formula	activation energy of diffusion (lab-measured) [kcal/mol]
Au0.8Ni0.2 (polycrystal, for Ni)	48
Ti (Im-3m, polycrystal, β, high-energy term of two-exponential fit, for Ti, 1173 to 1813 K)	60
Mg (P63/mmc, hcp, for Mg, in the basal plane)	32
NaAl11O17 (β-alumina, for Na)	3.8
KAlSi2O6 (leucite, for Ar)	44
Pd (infinite D dilution, for D, 213 to 343 K)	4.8
Ni0.514Co0.486 (for Co, 1172 to 1465 K)	60
Al0.885Zn0.115 (polycrystal, for Al, 603 to 733 K)	28
Pd (infinite D dilution, for D, 273 to 373 K)	4.9
Cu (for Ir, 1184 to 1303 K)	66
Cd (for Cd)	20
Mo (for Nb, 2123 to 2623 K)	108
NiO (Fm-3m, rock-salt, in O2 at atmospheric pressure, for Ni, 1453 to 2033 K)	61
Ag0.833In0.167 (for Ag, 773 to 1173 K)	36
Zr (polycrystal, α, for Ag, 1037 to 1120 K)	45
Ti (polycrystal, β, high-activation-energy term of two-exponential fit, for Ni, 1203 to 1923 K)	60
H2O (ice, 18O tracer, for O)	16
AgCl (for Br)	37
Ge (for Cd, 1023 to 1223 K)	102
Fe (Im-3m, α, for Ni, 1083 to 1173 K)	56
Zr (Im-3m, polycrystal, β, for Nb, 1503 to 1908 K)	37
Ni0.717Sb0.283 (polycrystal, for Ni, 873 to 1273 K)	15
Ag0.9979Pb0.0021 (for Ag, 873 to 1073 K)	42
Mo0.75W0.25 (for W, 1773 to 2473 K)	77
Mg1.86Fe0.14SiO4 (olivine, olivine with 93% forsterite, for Ni, along c, 1422 to 1507 K)	46
Cu (infinite dilution, for Ag)	46
Zn (for Au, along c, 588 to 688 K)	30
Fe (polycrystal, δ, for Fe, 1688 to 1783 K)	57
SiO2 (amorphous, vitreous silica, for Ar)	33
Nb0.8U0.2 (polycrystal, for Nb, 1823 to 2073 K)	92
Al (Fm-3m, fcc, for Mg, 668 to 850 K)	29
Mo0.06U0.94 (γ, interdiffusion, for Mo, 1123 to 1323 K)	53